When PbS (galena, 282 K) is measured, the heat capacity is 50.2 J/(mol K).
When Mg2SiO4 (298 K) is measured, the heat capacity is 118 J/(mol K).
Researchers measured H3BO3 (sassolite, 298 K) and found that its heat capacity is 81.34 J/(mol K).
Researchers measured Cu (constant pressure) and found that its heat capacity is 24.435 J/(mol K).